Experimental results

When RbOH (284 K) is measured, the density is 3.2 g/cm³.
When NaAlSi2O6(H2O) (analcime, given as specific gravity) is measured, the density is 2.3 g/cm³.
When Li5SiN3 (cubic) is measured, the density is 2.2 g/cm³.
Researchers measured Mn2P2O7 and found that its density is 3.7 g/cm³.